Reported measurements

When H1.89VO2.5 (298 K) is measured, the formation enthalpy is -891 kJ/mol.
Researchers measured SrH2 and found that its formation enthalpy is -180 kJ/mol.
When HgBr2 (298 K) is measured, the formation enthalpy is -170 kJ/mol.
When Y2(SeO3)3 (recalculated from dissolution enthalpy in HCl, 298.15 K) is measured, the formation enthalpy is -2900 kJ/mol.